{"formula": "KBr (infinite dilution, for Tl, 623 to 783 K)", "source": "measured", "activation energy of diffusion [kJ/mol]": 194}